Experiments find that Ni3Al (500 K) has a linear thermal expansion coefficient of 13.5 10⁻⁶/K. Experiment gives Yb (8 K) a linear thermal expansion coefficient of 0.65 10⁻⁶/K.